As measured, LuAlZn9O12 (R-3m, (1,9)-type) is found to have a unit cell of a = 3.279 Å, c = 87.36 Å.
As measured, BaUO4 (orthorhombic) is found to have a unit cell of a = 5.755 Å, b = 8.141 Å, c = 8.233 Å.